Measured properties

By experiment, one obtains for Cu2O (298.15 K) a formation enthalpy of -171 kJ/mol.
Measurements on Fe2O3 yield a formation enthalpy of -831.1 kJ/mol.
Measurements on ZnCl2 (298.15 K) yield a formation enthalpy of -415.28 kJ/mol.
Measurements on RaSO4 (orthorhombic, 298 K) yield a formation enthalpy of -1473 kJ/mol.
By experiment, one obtains for SbOCl (298.15 K) a formation enthalpy of -374 kJ/mol.
By experiment, one obtains for MgS (293 K) a formation enthalpy of -334 kJ/mol.
Measurements on Hg2F2 (I4/mmm, 298.15 K) yield a formation enthalpy of -485.3 kJ/mol.
By experiment, one obtains for SnO (298 K) a formation enthalpy of -285 kJ/mol.
Measurements on PbSeO4 (orthorhombic) yield a formation enthalpy of -617 kJ/mol.
Measurements on Cu4SnS4 (298 K) yield a formation enthalpy of -327.7 kJ/mol.
Measurements on CuO (tenorite, 298.15 K) yield a formation enthalpy of -157.32 kJ/mol.
Measurements on Mo5Si3 yield a formation enthalpy of -280.3 kJ/mol.
Measurements on NH4H2PO4 (tetragonal, 298 K) yield a formation enthalpy of -1446 kJ/mol.
Measurements on ThC (298 K) yield a formation enthalpy of -125.6 kJ/mol.
By experiment, one obtains for Au3Hg a formation enthalpy of -2.5 kJ/mol.
By experiment, one obtains for SrSO4 (298 K) a formation enthalpy of -1430 kJ/mol.